Experiments find that MnS (Fm-3m, at 650 nm, alabandite) has a reflectance of 21.9 %.
Experiment gives AgAsS2 (C2/c, at 400 nm, smithite, R1, lower polarised reflectance) a reflectance of 40.7 %.
Experiments find that NaAlSi3O8 (at 10000 nm, albite, smooth surface) has a reflectance of 40 %.
Experiment gives PtS (at 640 nm, cooperite, natural, 1.5 wt% Pd, 0.8 wt% Ni, in the basal plane) a reflectance of 36 %.
Experiments find that Ni (at 800 nm) has a reflectance of 70.4 %.
Experiment gives Ni3Bi2S2 (at 650 nm, parkerite, in air, polished section, minimum (Rp) vibration direction) a reflectance of 46.4 %.
Experiment gives Cu6Fe2SnS8 (P-4m2, at 640 nm, mawsonite, R1, polished section) a reflectance of 31.5 %.
Experiment gives Rh (at 2000 nm, polished surface) a reflectance of 91 %.
Experiment gives Au ((110) face, at 2480 nm, electropolished) a reflectance of 99.4 %.
Experiment gives Au (at 470 nm, native gold, fineness 1000) a reflectance of 36.4 %.
Experiment gives Cr (at 4000 nm, commercial crystalline Cr or Cr layers on polished steel, approximate) a reflectance of 87 %.
Experiments find that Mo (at 563.5 nm) has a reflectance of 56.2 %.
Experiments find that Pb4FeSb6S14 (jamesonite, white light, natural mineral, mean value) has a reflectance of 38 %.
Experiments find that Cu5FeS4 (at 546 nm, bornite, natural mineral, fresh surface) has a reflectance of 21.7 %.
Experiments find that Ni3Bi2S2 (at 546 nm, parkerite, in air, polished section, minimum (Rp) vibration direction) has a reflectance of 44.8 %.
Experiments find that Al3Mg2 (at 546 nm) has a reflectance of 84.4 %.
Experiment gives Ag (film, at 220 nm) a reflectance of 28 %.
Experiments find that Ni11As8 (P41212, at 700 nm, maucherite, R2, higher reflectance of anisotropic section) has a reflectance of 59.3 %.
Experiment gives Be (at 700 nm, polished surface, 293 K) a reflectance of 48 %.
Experiments find that CuPtBiS3 (P212121, at 650 nm, lisiguangite, R2, in air; natural, about 14% Pd on Pt site) has a reflectance of 37.9 %.
Experiments find that FeS (at 450 nm, mackinawite, minimum of bireflectance, natural mineral) has a reflectance of 21 %.
Experiments find that CuFeSe2 (at 650 nm, eskebornite, R'e, apparent extraordinary ray, may be oblique to c, along c) has a reflectance of 29 %.
Experiment gives Ag (film, at 650 nm, freshly evaporated) a reflectance of 98.3 %.
Experiment gives Pb (Fm-3m, at 700 nm, fcc, polished section, native lead) a reflectance of 57.9 %.
Experiment gives W (at 2000 nm, polished, near-normal incidence (10 deg), in vacuum, 293 K) a reflectance of 90 %.
Experiments find that Ti (polycrystal, at 124 nm) has a reflectance of 18 %.
Experiments find that Rh (at 579 nm) has a reflectance of 78.3 %.
Experiments find that Rh (at 300 nm, specular, Heraeus data) has a reflectance of 72 %.
Experiment gives FeO(OH) (Pnma, at 546 nm, goethite, R1, lower reflectance of anisotropic section, in air) a reflectance of 15.5 %.
Experiments find that NiSbS (at 650 nm, ullmannite) has a reflectance of 46.1 %.
Experiments find that CaSO4(H2O)2 (at 63000 nm, gypsum, residual-ray band) has a reflectance of 28.5 %.
Experiments find that Pd (at 12000 nm, polished, near-normal incidence) has a reflectance of 96.5 %.